composition & method & Curie temperature [K] \\
\hline
MnFeGaO4 (spinel) & experiment & 223 \\
FePd3 (Pm-3m, Cu3Au type) & experiment & 540 \\
Ni0.5Zn0.5Fe2O4 (Fd-3m, spinel, bulk, before ball milling; ferrimagnetic Néel temperature) & experiment & 538 \\
ThCo5 & experiment & 420 \\
Nd2PtSi3 (AlB2-derived hexagonal) & experiment & 18 \\
Dy (P63/mmc, α-cph, transition from antiferromagnetic to ferromagnetic) & experiment & 89 \\
NdCo4B4 & experiment & 182 \\
Ge0.5Mn0.5Te & experiment & 167 \\
Ho (antiferromagnetic to ferromagnetic transition, zero pressure) & experiment & 20 \\
Pr2Fe23B3 (I-43d) & experiment & 642 \\
Fe3Pt (Pm-3m, Cu3Au (L1_2) type, ordered, approximate) & experiment & 430 \\
Gd3Fe5O12 & experiment & 574.6 \\
Fe(Rh0.944Ir0.056)1.08 & experiment & 643 \\
Ni52Co3Fe18Ga27 & experiment & 337 \\
FeNi3 (Pm-3m, Cu3Au type (L1_2), ordered, rapid heating) & experiment & 863 \\
UNi2 (approximate) & experiment & 30 \\
Fe (bcc, bulk) & experiment & 1043 \\
Ce2PtSi3 (AlB2-derived hexagonal) & experiment & 5 \\
La0.667Ca0.333MnO3 (film, perovskite, approximate, thin films) & experiment & 270 \\
AuMnSb (F-43m, C1_b half-Heusler) & experiment & 72 \\
Y2Fe17N3 (P63/mmc, Th2Ni17 type) & experiment & 694 \\
Cu2Cr2Te4 (approximate) & experiment & 160 \\
Rb2CrCl4 (I4/mmm, K2NiF4 type) & experiment & 52.4 \\
LaFe11.2Co0.7Si1.1 (Fm-3c, NaZn13 type) & experiment & 274 \\
Mn2TiO4 (α) & experiment & 69 \\
NdFe11TiN (I4/mmm, ThMn12 type) & experiment & 729 \\
Fe0.5Ni0.5 (alloy, 50% each) & experiment & 803 \\
Y3AlFe4O12 (garnet) & experiment & 415 \\
Sn0.98Mn0.02Te (1e+20 carriers per cm³) & experiment & 4 \\
Co2MnAl (Fm-3m, L2_1) & experiment & 700 \\
Gd(Co0.40Fe0.60)2 (Laves phase) & experiment & 745 \\
BiMnO3 (C2, monoclinically distorted perovskite, approximate) & experiment & 100 \\